Laboratory data

Researchers measured Ba3MgNb2O9 (ceramic, hexagonal perovskite) and found that its unit cell is a = 5.77 Å, c = 7.08 Å.
When RbPbBi3Se6 (hexagonal, 173 K) is measured, the unit cell is a = 4.185 Å, c = 24.985 Å.
Researchers measured W0.25Ta0.75Se2 (R-3m, powder, CdCl2 type) and found that its unit cell is a = 3.408 Å, c = 19.132 Å.
Researchers measured In (I4/mmm, tetragonal) and found that its unit cell is a = 3.25 Å, c = 4.95 Å.
When Co2Ta (P63/mmc, α, MgZn2 type) is measured, the unit cell is a = 4.797 Å, c = 7.827 Å.
When NdMnO3 (orthorhombic perovskite, from nitrate solution, oxygen content not analysed) is measured, the unit cell is a = 5.38 Å, b = 5.854 Å, c = 7.557 Å.
Researchers measured Co (cubic, 898 K) and found that its unit cell is a = 3.589 Å.
Researchers measured Ba8.01Ga15.83Zn0.019Sn30.15 (I-43m, type-VIII clathrate, 300 K) and found that its unit cell is a = 11.596 Å.
When CsPbCl3 (perovskite, high-temperature form, above 47 C) is measured, the unit cell is a = 5.605 Å.
When HBr (face-centred orthorhombic, 100 K) is measured, the unit cell is a = 5.55 Å, b = 5.64 Å, c = 6.062 Å.
Researchers measured ZnO (F-43m, zinc-blende) and found that its unit cell is a = 4.47 Å.
When Cs2Ce(NO3)5(H2O)2 (C2/c setting) is measured, the unit cell is a = 11.125 Å, b = 8.798 Å, c = 16.503 Å.